La2SnSe5 exhibits a bandgap of 1.65 eV. SbSn has a bandgap of 0 eV. It is a metal.